Y4Si3S12 is a semiconductor. Its band gap is 2.5 eV.

Y5Ge3 is a metallic conductor, and has no band gap.